Measured properties

Ge (at 633 nm) | experimental | extinction coefficient 0.84
Ag (at 3000 nm) | experimental | extinction coefficient 20.1
Ni (film, at 589 nm, electrolytically deposited) | experimental | extinction coefficient 3.42
MoSi2 (I4/mmm, at 590.4 nm, C11b, in the basal plane) | experimental | extinction coefficient 2.1
InP (at 399.9 nm, 524 K) | experimental | extinction coefficient 1.9686
Al2O3 (at 103.2 nm) | experimental | extinction coefficient 1.09
As2Se3 (amorphous, at 163000 nm) | experimental | extinction coefficient 0.12
GaAs (at 248 nm) | experimental | extinction coefficient 4.08
Ge4SbTe5 (Fm-3m, film, at 650 nm, rock salt) | experimental | extinction coefficient 3.9
Au (at 488 nm) | experimental | extinction coefficient 1.57
Au (at 532 nm) | experimental | extinction coefficient 2.43
Au (film, at 10000 nm, evaporated, annealed at 400 C, 293 K) | experimental | extinction coefficient 67.5
Cs (film, at 546 nm) | experimental | extinction coefficient 0.95
Ge (at 619 nm, bulk sample) | experimental | extinction coefficient 0.9
CdS (film, at 515 nm) | experimental | extinction coefficient 0.0029
Ag (at 4500 nm) | experimental | extinction coefficient 33.3
V (at 633 nm) | experimental | extinction coefficient 2.83
LaF3 (film, at 250 nm) | experimental | extinction coefficient 0.001
InAs (at 508.1 nm) | experimental | extinction coefficient 1.446
Se (at 690 nm, in the basal plane) | experimental | extinction coefficient 0.142
Ni (film, at 560 nm, approximate) | experimental | extinction coefficient 3.33
TaSi2 (P6222, at 12398 nm, C40, along c) | experimental | extinction coefficient 17.934
Na (at 589.3 nm) | experimental | extinction coefficient 2.4
InP (at 746.9 nm, 245 K) | experimental | extinction coefficient 0.32897